Measurements on HfC (Fm-3m, NaCl type, microhardness) yield a Vickers hardness of 2830 kgf/mm².
By experiment, one obtains for FeV2O4 (Fd-3m, spinel, approximate, inclusion in steel) a Vickers hardness of 930 kgf/mm².
Measurements on TiC (HV0.2, 0.2 kgf load) yield a Vickers hardness of 3200 kgf/mm².
Measurements on Au (298 K) yield a Vickers hardness of 20 kgf/mm².
Measurements on Pd (fcc, annealed) yield a Vickers hardness of 41 kgf/mm².
Measurements on Al2O3 yield a Vickers hardness of 1365 kgf/mm².